Values from experiment

| formula | diffusion coefficient [cm²/s], experimental |
|---|---|
| CoO (chemical diffusion coefficient, undoped, pO2 10^-2.5 atm, for Co, 1273 K) | 6.4e-07 |